- Al2Si2O5(OH)4 (at 589 nm, kaolinite, greatest principal value): refractive index (experimental) 1.568
- NaCl (at 27000 nm): refractive index (experimental) 1.2